As measured, MoB2 (hexagonal) is found to have a density of 7.8 g/cm³.